Reported measurements

CoFe2O4 (inverse spinel, along [100]) by measurement -> saturation magnetostriction -250 10⁻⁶
Y3Fe5O12 (polycrystal) by measurement -> saturation magnetostriction -2 10⁻⁶